Si (Fd-3m, diamond, substrate under MnSi film, 298 K) was studied experimentally, and its zone-centre TO phonon equals 520.5 cm⁻¹.
GaN (P63mc, wurtzite, A1, 300 K) was studied experimentally, and its zone-centre TO phonon equals 538 cm⁻¹.
RbBr (Fm-3m, NaCl type) was studied experimentally, and its zone-centre TO phonon equals 92.5 cm⁻¹.
AlSb (298 K) was studied experimentally, and its zone-centre TO phonon equals 318.9 cm⁻¹.
GaP (F-43m, sphalerite, 298 K) was studied experimentally, and its zone-centre TO phonon equals 367.3 cm⁻¹.
As measured, CaF2 (Fm-3m, fluorite, 100 K) is found to have a zone-centre TO phonon of 272 cm⁻¹.
GaN (P63mc, wurtzite, E1) was studied experimentally, and its zone-centre TO phonon equals 558.5 cm⁻¹.
PbS was studied experimentally, and its zone-centre TO phonon equals 66.9 cm⁻¹.
As measured, Si (approximate, optical phonon of unstrained Si) is found to have a zone-centre TO phonon of 520 cm⁻¹.
CdS0.015Se0.985 (E1, lower of two modes, in the basal plane) was studied experimentally, and its zone-centre TO phonon equals 172 cm⁻¹.
As measured, KI is found to have a zone-centre TO phonon of 100.9 cm⁻¹.
As measured, NaI (300 K) is found to have a zone-centre TO phonon of 115.7 cm⁻¹.
As measured, NaBr is found to have a zone-centre TO phonon of 132.7 cm⁻¹.
NaCl (infrared absorption maximum, rounded value) was studied experimentally, and its zone-centre TO phonon equals 160 cm⁻¹.
KCl (Fm-3m, NaCl structure) was studied experimentally, and its zone-centre TO phonon equals 142.5 cm⁻¹.
NaCl (reststrahlen frequency, 300 K) was studied experimentally, and its zone-centre TO phonon equals 164 cm⁻¹.